Experimental results

- TbB6 (approximate): Néel temperature (measured) 22 K
- NdBi: Néel temperature (measured) 24 K
- CsMnCl3: Néel temperature (measured) 63 K
- UIn3 (Pm-3m, AuCu3 type): Néel temperature (measured) 95 K
- MnBr2: Néel temperature (measured) 2 K
- NaGdMnWO6 (P21): Néel temperature (measured) 13 K
- Cr2O3 (α): Néel temperature (measured) 310 K
- GdB4 (P4/mbm, UB4 type, grown from Al flux): Néel temperature (measured) 45 K
- BaFe2As2: Néel temperature (measured) 135 K
- NiO (bulk, approximate): Néel temperature (measured) 523 K
- KMnF3 (distorted cubic perovskite): Néel temperature (measured) 88 K
- MnS (fcc): Néel temperature (measured) 140 K
- Dy (helical antiferromagnetic to paramagnetic transition): Néel temperature (measured) 179 K
- K2FeO4: Néel temperature (measured) 5 K
- MnWO4 (P2/c, paramagnetic to AF3 transition): Néel temperature (measured) 14 K
- Cr3S4: Néel temperature (measured) 260 K
- RbCoCl3 (upper transition, to partly ordered 3D phase): Néel temperature (measured) 28 K
- Rb2NiF4 (I4/mmm, tetragonal): Néel temperature (measured) 91 K
- Li0.6Cr0.6Ni0.8O2 (R-3m, α-NaFeO2 type, from susceptibility curve): Néel temperature (measured) 6 K
- CaMnO3 (perovskite): Néel temperature (measured) 130 K
- Eu2Ir2O7 (Fd-3m, pyrochlore, with metal-insulator transition): Néel temperature (measured) 120 K
- CeSb: Néel temperature (measured) 16 K
- FeOCl (Pmmn, FeOCl type, orthorhombic at room temperature): Néel temperature (measured) 82 K
- CaMnSiO4 (Pnma, olivine): Néel temperature (measured) 9 K